Experimental results

compound	static permittivity (measured)
Sr2YbTaO6 (ceramic, microwave frequency)	26
BaTiO3 (perovskite, along c, 298 K)	83
Si (DC)	11.8
MgSiO3 (ceramic, at 1 MHz)	6
Al2O3 (ceramic, at 10 GHz)	9.7
RbH2AsO4 (clamped, along c)	24
Ge (diamond cubic)	15.8
PbZrO3 (400 K)	200
CoO (at 450 MHz)	13.4
Ta2O5 (film, on Ru electrode, polycrystallized by annealing above 660 C)	57
BaNdSmTi5O14 (ceramic, microwave frequency)	71.1
SiO2 (quartz, at 30 MHz, 290 to 295 K)	4.34